Reported measurements

In the laboratory, KAlSi3O8 (microcline, 298 K) shows a heat capacity of 50 cal/(mol K).

In the laboratory, Pb (298 K) shows a heat capacity of 6.4 cal/(mol K).

According to lab measurements, GeS2 (298 K) has a heat capacity of 16 cal/(mol K).

In the laboratory, DyCl3(H2O)6 (extrapolated from below about 260 K to 298 K, 298 K) shows a heat capacity of 83 cal/(mol K).

According to lab measurements, Pd4S (298 K) has a heat capacity of 27 cal/(mol K).

In the laboratory, CuBr2 (298 K) shows a heat capacity of 18 cal/(mol K).

According to lab measurements, MgBr2 has a heat capacity of 18 cal/(mol K).

According to lab measurements, Na3AlF6 (cryolite, 298 K) has a heat capacity of 52 cal/(mol K).